By experiment, one obtains for Mg3Sb2 (hexagonal, 298 K) a standard entropy of 137 J/(mol K). By experiment, one obtains for HgS (F-43m, metacinnabar, 298 K) a standard entropy of 89 J/(mol K). By experiment, one obtains for HgCl2 (298 K) a standard entropy of 146 J/(mol K). By experiment, one obtains for Dy2WO6 (298 K) a standard entropy of 218 J/(mol K). By experiment, one obtains for BaSO4 (barite, 298 K) a standard entropy of 132 J/(mol K). Measurements on CuBiSe2 (298 K) yield a standard entropy of 190 J/(mol K). Measurements on ZnS (F-43m, sphalerite) yield a standard entropy of 58 J/(mol K). Measurements on Zn (298 K) yield a standard entropy of 42 J/(mol K). Measurements on KH2PO4 (298 K) yield a standard entropy of 135 J/(mol K). By experiment, one obtains for PdO (298 K) a standard entropy of 39 J/(mol K). Measurements on Fe3Al2Si3O12 (almandine, 298 K) yield a standard entropy of 343 J/(mol K). Measurements on PbO (298 K) yield a standard entropy of 66 J/(mol K). Measurements on C (diamond, 298 K) yield a standard entropy of 2.4 J/(mol K). Measurements on Ta (298 K) yield a standard entropy of 42 J/(mol K). Measurements on PdS2 (298 K) yield a standard entropy of 80 J/(mol K). By experiment, one obtains for CF0.597 ((C2F)n graphite fluoride, 298 K) a standard entropy of 15 J/(mol K).